Measured properties

Q: What mean surface energy has been measured for Fe0.9935P0.0065 (δ, 1623 K)?
A: 1.605 J/m².

Task: give the experimental result for Cu (solid-vapour, near melting point).
Answer: mean surface energy 1.65 J/m²

Task: give the experimental result for Ag.
Answer: mean surface energy 1.44 J/m²

Task: give the experimental result for Cr (1823 K).
Answer: mean surface energy 2.4 J/m²

Q: What mean surface energy has been measured for Nb (Im-3m, bcc, 2173 K)?
A: 2.3 J/m².

Q: What mean surface energy has been measured for Ni (solid-vapor surface)?
A: 2.28 J/m².

Q: What mean surface energy has been measured for Be (973 K)?
A: 1 J/m².

Q: What mean surface energy has been measured for Ag (in N2, 1193 K)?
A: 1.5 J/m².

Task: give the experimental result for Ag (in He).
Answer: mean surface energy 1.14 J/m²

Q: What mean surface energy has been measured for Pt?
A: 3 J/m².

Task: give the experimental result for Ag.
Answer: mean surface energy 1.086 J/m²

Q: What mean surface energy has been measured for Al2O3?
A: 1.12 J/m².